Measured properties

Task: give the experimental result for NaMg(SO4)F(H2O)2 (P21/m, at 589 nm, uklonskovite, least principal value).
Answer: refractive index 1.476